| Material | Eg (eV) |
|---|---|
| Sm2CuO4 | 1.2 |
| Sn3O4 | 2.9 |